Laboratory data

| compound | density [g/cm³], experimental |
|---|---|
| Nb3I8 (R-3m, β, X-ray density) | 6.171 |
| PuC0.85 (approximate) | 13.6 |
| Al2O(SiO4) (Pnma, sillimanite) | 3.2 |
| C (graphite, theoretical (full) density) | 2.2 |
| Ga2Te3 (cubic, 298 K) | 5.57 |
| NaNdP4O12 | 3.45 |
| PbO | 9.35 |
| CaMg(CO3)2 (dolomite, average for mineral) | 2.8 |
| NaNO3 (298 K) | 2.3 |
| Sb (specific gravity, 293 K) | 6.62 |
| Mg2SiO4 (forsterite) | 3.2 |
| Na | 1.013 |
| Au (printed as specific gravity) | 19.32 |
| ZrSiO4 (I41/amd, zircon, specific gravity) | 4.7 |
| Fe0.5Ni0.5Sb2 (Pnnm, loellingite) | 8.12 |
| KNO3 (273 K) | 2.1106 |